Laboratory data

Task: give the experimental result for Al2Si2O5(OH)4 (kaolinite, 1s, for O).
Answer: core-level binding energy 531.5 eV